Experimental results

composition & method & diffusion prefactor D0 [cm²/s] \\
\hline
Mo (Im-3m, bcc, for Mo) & experiment & 0.5 \\
Fe0.8Ni0.2 (γ, for Fe) & experiment & 71 \\
Nb2O5 (for O, 1123 to 1473 K) & experiment & 0.0172 \\
ZnO (possibly extrinsic range, preliminary, for O, 1213 to 1348 K) & experiment & 8e-12 \\
Hf (β, for C) & experiment & 0.042 \\
Al (chemical diffusion, 0-0.5 at% Si, for Si, 738 to 873 K) & experiment & 0.9 \\
Fe (Fm-3m, fcc, for Fe) & experiment & 1.5 \\
Rh0.7W0.3 (interdiffusion, for Rh, 1573 to 2073 K) & experiment & 3.1e-06 \\
MgO (for Mg) & experiment & 8.44e-06 \\
Al (chemical diffusion, dilute, for He) & experiment & 3 \\
GaAs (diffusion from gallium sulfide source, for S) & experiment & 10.9 \\
Sn (I41/amd, β, tetragonal, for Sn, in the basal plane) & experiment & 10.7 \\
Ar (solid, for Ar, 72 to 83 K) & experiment & 4 \\
Au0.49Zn0.51 (β′ (ordered), for Zn, 701 to 923 K) & experiment & 0.047 \\
Hf (α, for O, 773 to 2073 K) & experiment & 0.66 \\
Ca0.95Na0.05Al1.95Si2.05O8 (plagioclase, for Mg, along c) & experiment & 0.012 \\
Ni0.873Ti0.127 (for Fe, 1223 to 1523 K) & experiment & 6.8 \\
Fe (0.1-1 wt% C, for C, 1023 to 1523 K) & experiment & 0.12 \\
Cr0.27Fe0.73 (for Fe, 1313 to 1673 K) & experiment & 0.195 \\
Au (for Al, 773 to 1223 K) & experiment & 0.052 \\
ZrC0.95 (Fm-3m, rock-salt, for Zr) & experiment & 1030 \\
Zn (for Zn, along c, 593 to 688 K) & experiment & 0.13 \\
GaAs (undoped semi-insulating, Ga2S3 + GaAs source, for S, 1023 to 1173 K) & experiment & 0.27 \\
Cu (fcc, for Cu) & experiment & 0.36 \\